Reported measurements

[measured] Co (573 to 1133 K): linear thermal expansion coefficient = 17.9 10⁻⁶/K
[measured] Ti: linear thermal expansion coefficient = 9.8 10⁻⁶/K
[measured] Ni2Si: linear thermal expansion coefficient = 19 10⁻⁶/K
[measured] Sc (along c, 293 K): linear thermal expansion coefficient = 14 10⁻⁶/K
[measured] LuAlO3 (perovskite, approximate average of literature data, along b, 298 K): linear thermal expansion coefficient = 10 10⁻⁶/K
[measured] ZrC (293 to 2273 K): linear thermal expansion coefficient = 9.05 10⁻⁶/K
[measured] BaTiO3 (tetragonal, along a): linear thermal expansion coefficient = 16.8 10⁻⁶/K
[measured] Pt (film, out-of-plane, film under in-plane compressive stress on Si substrate, along [111]): linear thermal expansion coefficient = 12 10⁻⁶/K
[measured] LiCaAlF6 (P-31c, colquiriite, along a): linear thermal expansion coefficient = 22 10⁻⁶/K
[measured] Zr (in the basal plane, 293 K): linear thermal expansion coefficient = 5.644 10⁻⁶/K
[measured] Cr2AlC (211 MAX phase, along c): linear thermal expansion coefficient = 12.1 10⁻⁶/K
[measured] Ir (Fm-3m, fcc (A1)): linear thermal expansion coefficient = 6.58 10⁻⁶/K
[measured] ZnS (P63mc, wurtzite, nominal 20-1000 C mean, from mean bond distances, 293 to 1273 K): linear thermal expansion coefficient = 10 10⁻⁶/K
[measured] Na2Si2O5 (amorphous): linear thermal expansion coefficient = 15.828 10⁻⁶/K
[measured] Ca (625 K): linear thermal expansion coefficient = 24.5 10⁻⁶/K
[measured] CaCO3 (R-3c, calcite, in the basal plane, 298 K): linear thermal expansion coefficient = -5.8 10⁻⁶/K
[measured] Os (hexagonal, in the basal plane, 298 K): linear thermal expansion coefficient = 3.9 10⁻⁶/K
[measured] SrTiO3 (average): linear thermal expansion coefficient = 12.3 10⁻⁶/K
[measured] UO2 (fcc, 298 K): linear thermal expansion coefficient = 9.75 10⁻⁶/K
[measured] Pt0.798Ir0.202 (20 wt% Ir, 83 to 273 K): linear thermal expansion coefficient = 7.5 10⁻⁶/K
[measured] Ce0.3Sr0.7Cr0.5Mn0.5O3 (perovskite, in air, oxygen content 3-delta, 950 to 1370 K): linear thermal expansion coefficient = 15.8 10⁻⁶/K
[measured] ZrSiO4 (ceramic, zircon, 298 to 1173 K): linear thermal expansion coefficient = 3.3 10⁻⁶/K
[measured] NbSi2 (hexagonal): linear thermal expansion coefficient = 8.4 10⁻⁶/K
[measured] Al2O3 (ceramic, engineering ceramic, not fully dense (3.7 g/cm3)): linear thermal expansion coefficient = 7.5 10⁻⁶/K
[measured] CeB6 (cubic): linear thermal expansion coefficient = 7.2 10⁻⁶/K
[measured] Bi (along a, 200 K): linear thermal expansion coefficient = 11.2 10⁻⁶/K
[measured] SiC (ceramic, solid-state-sintered): linear thermal expansion coefficient = 4 10⁻⁶/K
[measured] Co (cubic, 690 K): linear thermal expansion coefficient = 14.2 10⁻⁶/K
[measured] ZrSiO4 (zircon, along a): linear thermal expansion coefficient = 3.2 10⁻⁶/K
[measured] Cu (fcc, 293 K): linear thermal expansion coefficient = 16.42 10⁻⁶/K
[measured] Ru (in the basal plane, 200 K): linear thermal expansion coefficient = 4.8 10⁻⁶/K
[measured] ZrSiO4 (I41/amd, ceramic, zircon, not stated whether mean up to T, 1273 K): linear thermal expansion coefficient = 4 10⁻⁶/K